Laboratory data

Cu2CdSnSe4 | measured | thermal conductivity 1.01 W/(m K)
Nb (773 K) | measured | thermal conductivity 58.6 W/(m K)
Al2O3 (ceramic, α, translucent, 0.9 wt% MgO) | measured | thermal conductivity 33.5 W/(m K)
GdCa4O(BO3)3 (along Z (dielectric axis), 445 K) | measured | thermal conductivity 1.807 W/(m K)
Cd (373 K) | measured | thermal conductivity 87.9 W/(m K)
TiO2 (ceramic, corrected to zero porosity, 1473 K) | measured | thermal conductivity 3.3 W/(m K)
BeO (refractory material, 273.2 K) | measured | thermal conductivity 300 W/(m K)
FeSi (along [210], 293 K) | measured | thermal conductivity 9.79 W/(m K)
W (973 K) | measured | thermal conductivity 119 W/(m K)
Mg2Sn0.7Ge0.3 (polycrystal, lattice part, Sb-doped n-type, 298 K) | measured | thermal conductivity 2.27 W/(m K)
HfN (typical recommended value, 1273 K) | measured | thermal conductivity 16 W/(m K)
SiO2 (amorphous, fused silica, 773 K) | measured | thermal conductivity 2.18 W/(m K)
Eu0.25Dy0.75PdSb (F-43m, half-Heusler, 298 K) | measured | thermal conductivity 3.1 W/(m K)
Ge28Sb12Se60 (amorphous) | measured | thermal conductivity 0.22 W/(m K)
NbC (1273 K) | measured | thermal conductivity 29 W/(m K)
Cu (polycrystal, oxygen-free C10100 grade) | measured | thermal conductivity 391 W/(m K)
Ti (P63/mmc, polycrystal, alpha (hcp), commercial purity, 293 K) | measured | thermal conductivity 17 W/(m K)
C (polycrystal, graphite, pyrolytic graphite, as deposited below 2500 C, in the basal plane) | measured | thermal conductivity 519 W/(m K)
Y2O3 (ceramic, black, H2-treated, 99% purity, 0.5-4% porosity, 1773 K) | measured | thermal conductivity 4.5 W/(m K)
Si3N4 (ceramic, sintered, 300 to 600 K) | measured | thermal conductivity 16 W/(m K)
Al2O3 (ceramic, 99.5% alumina, 348 K) | measured | thermal conductivity 27.7 W/(m K)
Cu (673 K) | measured | thermal conductivity 362.86 W/(m K)
Al2O3 (ceramic, 99.9% pure sintered body) | measured | thermal conductivity 37 W/(m K)
Be (polycrystal, O-30H grade, slight BeO content) | measured | thermal conductivity 215 W/(m K)